Experimental results

By experiment, one obtains for Tl2Ba2Ca2Cu3O10 (Tl-2223, nominal formula, Tl:Ba:Ca:Cu = 0.203:0.267:0.332:0.411) a superconducting temperature of 116 K. Measurements on YBa2Cu3O7.03 (approximate, oxygenated at 10-30 MPa O2, transition width about 4 K) yield a superconducting temperature of 91 K. By experiment, one obtains for Nb21Ti61Zr18 a superconducting temperature of 6.8 K. By experiment, one obtains for Nb3Rh0.98Au0.02 (Pm-3n, Cr3Si type) a superconducting temperature of 2.53 K. Measurements on SrRbFe4As4 (P4/mmm, 1144) yield a superconducting temperature of 35 K. Measurements on Sn (Fm-3m, film, fcc, vapour-quenched on Ag substrate) yield a superconducting temperature of 5.5 K. Measurements on La0.8Sm0.2O0.5F0.5BiS2 (polycrystal, approximate value) yield a superconducting temperature of 3 K. By experiment, one obtains for YBa2Cu3O7 (ceramic, orthorhombic 123, oxygen-annealed) a superconducting temperature of 91.2 K. By experiment, one obtains for Rb1.5K1.5C60 (fcc, generally onset of transition) a superconducting temperature of 25.1 K. Measurements on La7Rh3 (D10_2) yield a superconducting temperature of 2.58 K. Measurements on LaMo6S8 (Chevrel (PbMo6S8 type)) yield a superconducting temperature of 7.1 K. By experiment, one obtains for Tl2Ba2CuO6 (approximate value) a superconducting temperature of 85 K. By experiment, one obtains for Tl2Ba2CuO6 (I4/mmm, nominal oxygen content) a superconducting temperature of 92 K. By experiment, one obtains for Mo6Se8Yb (R-3, hR15) a superconducting temperature of 6.2 K. Measurements on CoSi2 (Fm-3m, CaF2 type) yield a superconducting temperature of 1.2 K. By experiment, one obtains for Ga (amorphous, film, vapor quenched at low temperature) a superconducting temperature of 8.5 K.